Values from experiment

NdLuO3 (orthorhombic) | measured | unit cell a = 5.737 Å, b = 5.974 Å, c = 8.311 Å
PdSb2 (Pa-3, pyrite, 298 K) | measured | unit cell a = 6.458 Å